When GaAs (77 K) is measured, the bulk modulus is 76.9 GPa. When TiO2 (rutile, low-temperature limit) is measured, the bulk modulus is 223 GPa. When PbBi2S4 (galenobismutite) is measured, the bulk modulus is 43.9 GPa. Researchers measured C2N2(NH) (Cmc21, defect wurtzite) and found that its bulk modulus is 258 GPa.